When Ru (P63/mmc, hcp, sublimation enthalpy at 298 K, 298 K) is measured, the cohesive energy is 642.7 kJ/mol.
When Lu (atomisation enthalpy at 298 K, 298 K) is measured, the cohesive energy is 428 kJ/mol.
When Co (enthalpy of atomisation at 298 K, 298 K) is measured, the cohesive energy is 426.7 kJ/mol.
When NaNO3 (enthalpy of atomisation at 298.15 K, 298.15 K) is measured, the cohesive energy is 1795.4 kJ/mol.
When Hf (atomization enthalpy at 298 K, 298 K) is measured, the cohesive energy is 607 kJ/mol.
Researchers measured Rh (sublimation enthalpy to atoms at 298 K, 298 K) and found that its cohesive energy is 556 kJ/mol.
When Al (enthalpy of atomization) is measured, the cohesive energy is 326 kJ/mol.
When Th (heat of sublimation at 25 C, 298 K) is measured, the cohesive energy is 597 kJ/mol.
Researchers measured Fe (bcc, atomization enthalpy at 298.15 K, not 0 K, 298.15 K) and found that its cohesive energy is 416.3 kJ/mol.
When Er (enthalpy of atomization at 298 K, 298 K) is measured, the cohesive energy is 317.1 kJ/mol.
When Ti (enthalpy of atomisation at 25 C, 298 K) is measured, the cohesive energy is 469 kJ/mol.
When Be (enthalpy of atomization at room temperature, 298 K) is measured, the cohesive energy is 324 kJ/mol.